LiGaS₂ is a wide-gap material with a gap of about 4.15 eV.

CuLaPbS₃'s gap is 1.5 eV.